| compound | density [g/cm³], measured |
|---|---|
| NaCl (rocksalt) | 2.165 |
| CaCO3 (Pnma, aragonite, Pmcn setting) | 2.929 |
| TiO2 (P42/mnm, rutile, theoretical (fully dense) density) | 4.3 |
| Y2O3 (293 K) | 5.05 |